compound, source, linear thermal expansion coefficient [10⁻⁶/K]
"Na (Im-3m, bcc, 293 K)", lab-measured, 70